MgSiO3 (protoenstatite, 298 K) was studied experimentally, and its elastic constant C33 equals 246 GPa. TeO2 was studied experimentally, and its elastic constant C33 equals 105.8 GPa. SiC (hexagonal) was studied experimentally, and its elastic constant C33 equals 560 GPa. As measured, C8K (graphite intercalation compound, 298 K) is found to have an elastic constant C33 of 48.5 GPa. As measured, LiCsSO4 (Pcmn axis setting, 298 K) is found to have an elastic constant C33 of 35.1 GPa. Mg2SiO4 (α) was studied experimentally, and its elastic constant C33 equals 230 GPa. GaN (P63mc, wurtzite) was studied experimentally, and its elastic constant C33 equals 398 GPa. La3Ga5SiO14 (langasite) was studied experimentally, and its elastic constant C33 equals 261.68 GPa. As measured, LiAlSi2O6 (spodumene, 298 K) is found to have an elastic constant C33 of 287 GPa. SiC (P63mc, 6H) was studied experimentally, and its elastic constant C33 equals 565 GPa. TeO2 (P41212, paratellurite) was studied experimentally, and its elastic constant C33 equals 105.1 GPa. Mg1.82Fe0.18SiO4 (olivine, 298 K) was studied experimentally, and its elastic constant C33 equals 233.8 GPa. Mg1.82Fe0.18SiO4 (olivine, 298 K) was studied experimentally, and its elastic constant C33 equals 233.8 GPa. As measured, YBa2Cu3O7 (oxygen content 7-x) is found to have an elastic constant C33 of 186 GPa. As measured, Al0.97Sc0.03N (film, c-textured film) is found to have an elastic constant C33 of 346 GPa. As measured, BeO (hexagonal, 298 K) is found to have an elastic constant C33 of 494 GPa. As measured, KNbO3 (orthorhombic, constant electric field, 298 K) is found to have an elastic constant C33 of 245 GPa. Sn (I41/amd, white, 288 K) was studied experimentally, and its elastic constant C33 equals 95.52 GPa. As measured, TiO2 (P42/mnm, rutile) is found to have an elastic constant C33 of 479 GPa. As measured, SiC (P63mc, 6H) is found to have an elastic constant C33 of 550 GPa. As measured, CaSO4(H2O)2 (gypsum) is found to have an elastic constant C33 of 50.2 GPa. Be (hexagonal, adiabatic, 298 K) was studied experimentally, and its elastic constant C33 equals 336 GPa. As measured, SiC (6H) is found to have an elastic constant C33 of 553 GPa.